Experimental results

- TeCl4: heat of fusion (lab-measured) 18.9 kJ/mol